Laboratory data

Ca10.25Y0.167(PO4)7 (whitlockite type, noncentrosymmetric to centrosymmetric transition) was studied experimentally, and its ferroelectric Curie temperature equals 1159 K.
As measured, Li0.1Na0.9NbO3 (ceramic, on heating) is found to have a ferroelectric Curie temperature of 625 K.
Ba0.5Sr0.5TiO3 (ceramic, cubic-tetragonal transition, on heating) was studied experimentally, and its ferroelectric Curie temperature equals 241.65 K.
KH2PO4 (extrapolated onset) was studied experimentally, and its ferroelectric Curie temperature equals 121.8 K.